Measured properties

Task: give the experimental result for BeO (ceramic, packaging substrate material).
Answer: Young's modulus 345 GPa

Q: What Young's modulus has been measured for Si (Fd-3m, diamond, along [111])?
A: 187.7 GPa.